| compound | formation enthalpy [kJ/mol], experimental |
|---|---|
| As2S3 (α, orpiment, 298.15 K) | -85.8 |
| Cr2Ta | -27 |
| ErBr3 (298 K) | -838.9 |
| PbF4 (298 K) | -930 |
| MgCr2O4 (298 K) | -1784.1 |
| Na2C2O4 (298 K) | -1318 |
| Dy2(SeO3)3(H2O)8 (amorphous, amorphous precipitate, assigned composition, 298.15 K) | -5158 |
| TaC (cubic, 298 K) | -142.7 |
| BeSO4 (298 K) | -1196 |
| C (Fd-3m, diamond, 298 K) | 1.887 |
| InSe (rhombohedral, 298 K) | -118 |
| CaSO4 (Cmcm, anhydrite, 298 K) | -1434.1 |